{"formula": "Rb (electrical conductivity, 273 K)", "source": "measured", "resistivity [μΩ cm]": 12.2}
{"formula": "C (graphite, artificial pyrolytic graphite, in the basal plane, 293 K)", "source": "measured", "resistivity [μΩ cm]": 44.3}
{"formula": "Ca (Fm-3m, α, fcc, 273 to 373 K)", "source": "measured", "resistivity [μΩ cm]": 3.8}
{"formula": "Mn4B (293 K)", "source": "measured", "resistivity [μΩ cm]": 85}
{"formula": "Fe5Si3", "source": "measured", "resistivity [μΩ cm]": 169}
{"formula": "Os (residual resistivity subtracted, 100 K)", "source": "measured", "resistivity [μΩ cm]": 1.9}
{"formula": "Cr (bulk metal, 273 K)", "source": "measured", "resistivity [μΩ cm]": 13.2}
{"formula": "Nb3B2 (300 K)", "source": "measured", "resistivity [μΩ cm]": 45}